Reported measurements

TaC (fcc) was studied experimentally, and its unit cell equals a = 4.47 Å.
TiC (powder) was studied experimentally, and its unit cell equals a = 4.32 Å.
As measured, SmRu2Ge2 (I4/mmm, CeAl2Ga2 type) is found to have a unit cell of a = 4.24 Å, c = 9.95 Å.
As measured, CaSn3 (Pm-3m, L1_2) is found to have a unit cell of a = 4.73 Å.
Ca3Fe2(OH)6.64(SiO4)1.34 (Ia-3d, hydroandradite) was studied experimentally, and its unit cell equals a = 12.43 Å.
In0.13Co4Sb12 (filled skutterudite, 200 K) was studied experimentally, and its unit cell equals a = 9.04 Å.
As measured, Be (hexagonal, two atoms per cell, X-ray value from 1930s, angstrom probably kX unit) is found to have a unit cell of c = 3.58 Å.
La (Im-3m, bcc, high-temperature phase, above 865 C) was studied experimentally, and its unit cell equals a = 4.26 Å.
As measured, Pr(OH)2Cl (1s monoclinic) is found to have a unit cell of a = 6.21 Å.
As measured, TaAsO5 (orthorhombic) is found to have a unit cell of a = 11.57 Å, b = 5.31 Å, c = 6.66 Å.
As measured, Ca5(PO4)3F (apatite, natural green apatite, 0.57 wt% CO2, minor rare earths) is found to have a unit cell of a = 9.37 Å, c = 6.89 Å.
Pb28As15S50Cl (tsugaruite) was studied experimentally, and its unit cell equals a = 8.08 Å, b = 15.18 Å, c = 38.13 Å.
NiCl2 was studied experimentally, and its unit cell equals a = 3.48 Å, c = 17.41 Å.
YbCu2Si2 (I4/mmm, powder, ThCr2Si2 type, 300 K) was studied experimentally, and its unit cell equals a = 3.92 Å, c = 9.99 Å.
Li0.5Al2.5O4 (ordered low-temperature primitive cubic) was studied experimentally, and its unit cell equals a = 7.91 Å.
As measured, Hg0.0719Sn0.9281 (γ, simple hexagonal) is found to have a unit cell of a = 3.21 Å, c = 2.99 Å.
MnSe (P63/mmc, powder, NiAs type, 4.2 K) was studied experimentally, and its unit cell equals a = 3.87 Å, c = 6.3 Å.
As measured, Nb3Rh (Pm-3n, A15, quenched from 1000 C) is found to have a unit cell of a = 5.12 Å.
As measured, Cd0.4Tb2.4S4 (I-43d, Th3P4 type) is found to have a unit cell of a = 8.34 Å.
As measured, NiFeAlO4 (Fd-3m, spinel) is found to have a unit cell of a = 8.19 Å.
As measured, Yb (Im-3m, β, bcc, high-temperature phase, 798 C to melting point) is found to have a unit cell of a = 4.44 Å.
KMnF4 (monoclinic, 298 K) was studied experimentally, and its unit cell equals b = 7.64 Å.
ReSi2 (I4/mmm, MoSi2 type, high-temperature phase) was studied experimentally, and its unit cell equals a = 3.13 Å, c = 7.67 Å.
As measured, CaAl2Si2O8 (anorthite) is found to have a unit cell of a = 8.18 Å, b = 12.87 Å, c = 14.18 Å.